{"formula": "As2S3 (orpiment)", "source": "lab-measured", "unit cell": "a = 11.46 Å, b = 9.59 Å, c = 4.24 Å"}
{"formula": "Cr2B (orthorhombic (δ))", "source": "lab-measured", "unit cell": "a = 14.7 Å, b = 7.34 Å, c = 4.29 Å"}
{"formula": "Mg2Ca7(BN2)6 (cubic)", "source": "lab-measured", "unit cell": "a = 7.15 Å"}
{"formula": "GaN (P63mc, film, 1e+19 carriers per cm³, wurtzite, Si-doped n-type, strained layer on sapphire, along c, 298 K)", "source": "lab-measured", "unit cell": "c = 5.19 Å"}